Reported measurements

formula, source, density [g/cm³]
"CrSb2 (Pnnm, loellingite)", experimental, 7.24
As2S3 (printed as specific gravity), experimental, 3.43